| formula | static permittivity, experimental |
|---|---|
| LiTaO3 (low frequency, unclamped, along c) | 45 |
| NdCaAlO4 (at 200-600 GHz, 5 to 300 K) | 20 |
| ZnO (along c) | 12.6 |
| Si3N4 (amorphous, film, sputtered) | 6.2 |
| SnTe (cubic, 298 K) | 1770 |
| SiO2 (quartz, along c) | 4.9 |
| BaTiO3 (ceramic, at 1 MHz, 298 K) | 1700 |
| PbTiO3 (ceramic, approximate, ceramic with PbTiO3 main phase) | 200 |
| SiO2 (α-quartz) | 4.2 |
| Si3N4 (amorphous, film, low frequency, typical passivation layer) | 6.5 |
| Ba0.6Sr0.4TiO3 (ceramic, perovskite, at 100 kHz, over 90% dense, paraelectric, 298 K) | 5000 |
| Ca4.35Mg0.65Nb2TiO12 (ceramic, at microwave frequency) | 41 |
| EuTe (Fm-3m) | 8.23 |
| SiO2 (amorphous, at 30 MHz) | 3.9 |
| BaTi0.89Sn0.11O3 (ceramic, rhombohedral-orthorhombic-tetragonal-cubic convergence, 298 K) | 12000 |
| Ba4Sm8.33EuTi18O54 (ceramic, at microwave frequency) | 78.7 |
| ((K0.5Na0.5)(Nb0.96Sb0.04)O3)0.96(Zn0.025(Bi0.5K0.5)0.975ZrO3)0.04 (ceramic, perovskite, R-T coexistence, 298 K) | 2619 |
| TiO2 (tetragonal, along c) | 170 |
| NaNO2 (orthorhombic, along b) | 6.4 |
| Ba2DyNbO6 (ceramic, microwave frequency) | 38.9 |
| Na0.5K0.5NbO3 (component 33, poled) | 496 |
| Na0.5Bi0.5TiO3 (at 1 kHz) | 700 |
| La0.18Y1.82O3 (microwave, hundreds of MHz to tens of GHz) | 12.2 |
| CaMg0.2Ta0.4Ti0.4O3 (ceramic, microwave frequency) | 60 |